Values from experiment

composition & method & linear thermal expansion coefficient [10⁻⁶/K] \\
\hline
GaAs (4 K) & experiment & 0.0006 \\